| formula | density [kg/m³], lab-measured |
|---|---|
| Fe0.571Mn0.267Si0.112Cr0.050 | 7200 |